Reported measurements

compound	unit cell (measured)
CsPO2F2 (BaSO4 type)	a = 8.43 Å, b = 6.79 Å, c = 8.06 Å
Cd3N2 (anti-Mn2O3 type)	a = 10.79 Å
ZrCr2 (hexagonal)	a = 5.089 Å, c = 8.279 Å
Ca3SiO5 (pseudo-hexagonal, idealised pseudo-cell, true structure slightly distorted)	a = 7 Å